Measurements on Mg0.8Fe0.2SiO3 (orthorhombic pyroxene, 298 K) yield an elastic constant C66 of 77.7 GPa.
Measurements on Hf (hexagonal, 298 K) yield an elastic constant C66 of 51.9 GPa.
Measurements on BaTiO3 (perovskite, ferroelectric, constant electric field, 298 K) yield an elastic constant C66 of 127 GPa.
By experiment, one obtains for CdSe (298 K) an elastic constant C66 of 14.41 GPa.
Measurements on CaCO3 (R-3c, calcite) yield an elastic constant C66 of 43.3 GPa.
By experiment, one obtains for C (graphite (hexagonal)) an elastic constant C66 of 440 GPa.
By experiment, one obtains for SiO2 (stishovite, 298 K) an elastic constant C66 of 302 GPa.
By experiment, one obtains for Fe2SiO4 (fayalite, 298 K) an elastic constant C66 of 57.3 GPa.